Laboratory data

Researchers measured NpAl2 (cubic) and found that its saturation moment per atom is 0.533 μB.
Researchers measured Sc2FeRu2Rh3B2 (at 2 T, 4 K) and found that its saturation moment per atom is 0.3 μB.
When Ni0.702Fe0.198Rh0.1 (Fm-3m, powder, fcc, from room-temperature magnetisation, 293 K) is measured, the saturation moment per atom is 0.92 μB.
When HoFeNi4 is measured, the saturation moment per atom is 0.745 μB.
When Sr2FeMoO6 (film, double perovskite, PLD film on SrTiO3, low laser fluence) is measured, the saturation moment per atom is 0.34 μB.
Researchers measured Y2Co13SiB (4.2 K) and found that its saturation moment per atom is 0.912 μB.
When SmZn (spontaneous magnetization) is measured, the saturation moment per atom is 0.0275 μB.
Researchers measured PuPt (Cmcm, CrB type, approximate) and found that its saturation moment per atom is 0.1 μB.
Researchers measured CuCr2S4 (Fd-3m, spinel, approximate value) and found that its saturation moment per atom is 0.714 μB.
Researchers measured Al0.95V0.05N (printed per dopant cation) and found that its saturation moment per atom is 0.105 μB.
When Co0.6Ni0.4 is measured, the saturation moment per atom is 1.33 μB.
When Ni0.8Zn0.2Fe2O4 is measured, the saturation moment per atom is 0.514 μB.
Researchers measured FeGe (P213, film, B20, 300 nm epitaxial (111) film, field-saturated helimagnet, 10 K) and found that its saturation moment per atom is 0.5 μB.
When UGa2 (polycrystal) is measured, the saturation moment per atom is 0.783 μB.
When Gd3Fe5O12 (garnet, 0 K) is measured, the saturation moment per atom is 0.8 μB.
When Fe is measured, the saturation moment per atom is 2.221 μB.